Reported measurements

In the laboratory, Bi (approximate) shows a thermal conductivity of 8 W/(m K).

In the laboratory, Cu (residual resistivity ratio 300, 100 K) shows a thermal conductivity of 471 W/(m K).

According to lab measurements, C (Fd-3m, diamond, type IIa, representative values, 150 K) has a thermal conductivity of 6020 W/(m K).

In the laboratory, FeS shows a thermal conductivity of 1.1 W/(m K).

In the laboratory, Fe0.661Ni0.339 (composition converted from weight %, 293.15 K) shows a thermal conductivity of 11 W/(m K).

In the laboratory, ThO2 (1400 K) shows a thermal conductivity of 3 W/(m K).

In the laboratory, TiN0.79 (ceramic, 10-12% porosity, 1800 K) shows a thermal conductivity of 26 W/(m K).

In the laboratory, Al2O3 (polycrystal, 300 K) shows a thermal conductivity of 36 W/(m K).

According to lab measurements, ZrC (2473 K) has a thermal conductivity of 44 W/(m K).

In the laboratory, Pb (298 K) shows a thermal conductivity of 34 W/(m K).

According to lab measurements, Au (293 K) has a thermal conductivity of 308 W/(m K).

According to lab measurements, (NbSe4)3I (1.62 mm thick sample, about 20% absolute uncertainty, along c, 298 K) has a thermal conductivity of 18 W/(m K).

In the laboratory, HgTe (p-type, 1e18-1e19 cm-3 acceptors, 80 K) shows a thermal conductivity of 14 W/(m K).

According to lab measurements, Sb (293 K) has a thermal conductivity of 22 W/(m K).

In the laboratory, Pb (400 K) shows a thermal conductivity of 34 W/(m K).

In the laboratory, WS2 (monolayer, CVD single layer, approximate, in the basal plane, 300 K) shows a thermal conductivity of 32 W/(m K).